CaF2 (for Xe, 1213 to 1593 K) by measurement -> activation energy of diffusion 578.6 kJ/mol
Pt (Fm-3m, fcc, for H) by measurement -> activation energy of diffusion 24.7 kJ/mol
Nb0.075Zr0.85Mo0.075 (polycrystal, for Nb, 1473 to 1773 K) by measurement -> activation energy of diffusion 251.2 kJ/mol
Fe (Im-3m, α (bcc), for Mo) by measurement -> activation energy of diffusion 242 kJ/mol
Nb (bcc, for N) by measurement -> activation energy of diffusion 146 kJ/mol
KMg3(AlSi3O10)(OH)2 (phlogopite, for Ar) by measurement -> activation energy of diffusion 243.2 kJ/mol
Yb (β, for Yb, 995 to 1086 K) by measurement -> activation energy of diffusion 121 kJ/mol
Fe (Fm-3m, polycrystal, γ, for Nb, 1210 to 1604 K) by measurement -> activation energy of diffusion 266.5 kJ/mol
Fe2O3 (for Fe, 1223 to 1323 K) by measurement -> activation energy of diffusion 419.5 kJ/mol
Zr (Im-3m, polycrystal, β, for P, 1223 to 1473 K) by measurement -> activation energy of diffusion 139.4 kJ/mol
Mo (Im-3m, bcc, for C) by measurement -> activation energy of diffusion 161 kJ/mol
Ti (β, low-temperature term of two-exponential fit, for Cr, 1220 to 1900 K) by measurement -> activation energy of diffusion 154 kJ/mol
NaAlSi3O8 (albite, for K, 773 to 1073 K) by measurement -> activation energy of diffusion 159 kJ/mol
Fe (Fm-3m, γ (fcc), for N) by measurement -> activation energy of diffusion 169 kJ/mol
Ag0.935Cd0.065 (for Cd, 773 to 1173 K) by measurement -> activation energy of diffusion 169.5 kJ/mol
Cu (for Cd) by measurement -> activation energy of diffusion 189 kJ/mol
TiC (for Nb) by measurement -> activation energy of diffusion 352 kJ/mol
Cd (for In, along c, 433 to 573 K) by measurement -> activation energy of diffusion 73.1 kJ/mol
Nb0.05U0.95 (polycrystal, for U, 1223 to 1323 K) by measurement -> activation energy of diffusion 142.4 kJ/mol
KMg3AlSi3O10(OH)2 (phlogopite, diffusion of water, for H2O) by measurement -> activation energy of diffusion 175 kJ/mol
ZrSiO4 (I41/amd, zircon, dry, for O) by measurement -> activation energy of diffusion 448 kJ/mol
Ge (for Cu, 900 to 1200 K) by measurement -> activation energy of diffusion 17.4 kJ/mol
H2O (ice, self-diffusion of water molecules, for H2O) by measurement -> activation energy of diffusion 56 kJ/mol
Cd (for Cd, in the basal plane) by measurement -> activation energy of diffusion 82.5 kJ/mol
Ti (α, for Mn, in the basal plane, 878 to 1135 K) by measurement -> activation energy of diffusion 160.5 kJ/mol
Fe (γ (fcc), for Mo) by measurement -> activation energy of diffusion 247 kJ/mol
Fe0.9896Mn0.0104 (polycrystal, for Fe, 1263 to 1573 K) by measurement -> activation energy of diffusion 265.4 kJ/mol
V (Im-3m, bcc, for N) by measurement -> activation energy of diffusion 151 kJ/mol
Ni (low hydrogen concentration, for H, 273 to 631 K) by measurement -> activation energy of diffusion 39.4 kJ/mol
Co (for Ni, 1045 to 1321 K) by measurement -> activation energy of diffusion 269 kJ/mol
Cu0.747Zn0.253 (for Zn, 1043 to 1193 K) by measurement -> activation energy of diffusion 136 kJ/mol
Ni40Fe10Al50 (Pm-3m, B2, for Ni) by measurement -> activation energy of diffusion 270 kJ/mol